Laboratory data

Task: give the experimental result for InAs (F-43m, film, 2e+15 carriers per cm³, zincblende, n-type, annealed epitaxial film on InAs, 77 K).
Answer: electron mobility 120000 cm²/(V s)

Q: What electron mobility has been measured for Ga0.40In0.60P0.15As0.85 (F-43m, zincblende, donor concentration 1e16 cm-3, 300 K)?
A: 7700 cm²/(V s).

Q: What electron mobility has been measured for ZnO (film, 1.4e+19 carriers per cm³, undoped, PLD at 40 Pa O2, as-deposited)?
A: 86 cm²/(V s).

Q: What electron mobility has been measured for InAs (pure material, phonon-limited, 300 K)?
A: 33000 cm²/(V s).